formula, source, Curie-Weiss temperature [K]
"Ho2Mn2O7 (Fd-3m, pyrochlore)", measured, 39.8
"NiS (P63/mmc, powder, β, NiAs type, approximate, fit 300-750 K)", measured, -3000
"TmN (Fm-3m, NaCl type)", measured, -21
"BaMn0.33Ti0.67O2.84 (P63/mmc, 6H, 253 to 323 K)", measured, -180
"La2NiMnO6 (ceramic, double perovskite)", measured, 274
KCr3(SO4)2(OH)6 (jarosite), measured, -70
ErRu2Si2, measured, 2
"CeTl3 (Pm-3m, AuCu3 type)", measured, -7
"Pr2NiGe3 (polycrystal, AlB2-derived hexagonal, fit above 50 K)", measured, -0.61
Ni (paramagnetic Curie point), measured, 650
"Eu2SiO4 (powder, orthorhombic)", measured, 7
"UGeTe (I4/mmm, powder, UGeTe type, susceptibility deviates from Curie-Weiss law)", measured, 27